Laboratory data

[measured] Pb (enthalpy of sublimation): cohesive energy = 195 kJ/mol